Experimental results

Researchers measured Cu (mean value) and found that its linear thermal expansion coefficient is 17 10⁻⁶/K.

When Ti2AlN (211 MAX phase, along c) is measured, the linear thermal expansion coefficient is 7 10⁻⁶/K.

When Al6Si2O13 (ceramic, mullite, 293 to 1273 K) is measured, the linear thermal expansion coefficient is 5.3 10⁻⁶/K.

When ZnO (hexagonal) is measured, the linear thermal expansion coefficient is 6.84 10⁻⁶/K.

Researchers measured AlN (ceramic, substrate-grade ceramic) and found that its linear thermal expansion coefficient is 4.4 10⁻⁶/K.

Researchers measured Na0.99Ag0.01Cl (NaCl doped with 1% Ag, 75 K) and found that its linear thermal expansion coefficient is 18.95 10⁻⁶/K.

When CaZr4P6O24 (mean linear coefficient, 298 to 373 K) is measured, the linear thermal expansion coefficient is -0.16 10⁻⁶/K.

Researchers measured Na (at STP) and found that its linear thermal expansion coefficient is 70 10⁻⁶/K.

Researchers measured Al2O3 (R-3c, sapphire, high temperature, along a) and found that its linear thermal expansion coefficient is 7.5 10⁻⁶/K.

Researchers measured Ag (commercially pure, 298 K) and found that its linear thermal expansion coefficient is 19.7 10⁻⁶/K.

Researchers measured ZrO2 and found that its linear thermal expansion coefficient is 9 10⁻⁶/K.

Researchers measured Ba8Ga16Ge30 (clathrate type I, p-type, 100 to 400 K) and found that its linear thermal expansion coefficient is 9.74 10⁻⁶/K.

When Mg (P63/mmc, hcp, 293 to 773 K) is measured, the linear thermal expansion coefficient is 30 10⁻⁶/K.

When Al2O3 (ceramic, 99% Al2O3 substrate ceramic, 298 to 573 K) is measured, the linear thermal expansion coefficient is 6.8 10⁻⁶/K.

When Ag (373 K) is measured, the linear thermal expansion coefficient is 19.6 10⁻⁶/K.

When GdVO4 (I41/amd, zircon, along c, 298 to 1273 K) is measured, the linear thermal expansion coefficient is 10.8 10⁻⁶/K.